Values from experiment

As measured, C (graphite, least principal value) is found to have a refractive index of 1.81. YLiF4 (I41/a, at 700 nm, Nd-doped laser crystal, in the basal plane) was studied experimentally, and its refractive index equals 1.4516.